Measured properties

[measured] SiC (6H, donor, k1 site, for N): defect level below the conduction band = 138 meV
[measured] Si (D- state, binding of second electron to neutral donor, for P, 1 K): defect level below the conduction band = 1.7 meV
[measured] SiC (P63mc, 6H, donor, shallowest level, for P): defect level below the conduction band = 80 meV
[measured] Si (donor, ground state ionisation energy, for P): defect level below the conduction band = 44.6 meV
[measured] Ge (neutral donor, ionization energy, for As): defect level below the conduction band = 14.04 meV
[measured] SiC (P63mc, 6H, donor, cubic sites, N_D 7.8e18 cm-3, for N): defect level below the conduction band = 101 meV
[measured] Si (donor, substitutional, ground state, for As): defect level below the conduction band = 53.7 meV
[measured] GaAs (donor on As site, ground state, for Se): defect level below the conduction band = 5.89 meV
[measured] Si (neutral donor, ionization energy, for P): defect level below the conduction band = 45.31 meV
[measured] Ge (donor, valley-orbit split excited 1s(T2) state, for Sb): defect level below the conduction band = 10 meV
[measured] SnO2 (native donor, assigned to singly charged vacancy, for O vacancy): defect level below the conduction band = 30 meV
[measured] Ge (donor, +/0, substitutional, for Bi): defect level below the conduction band = 12.8 meV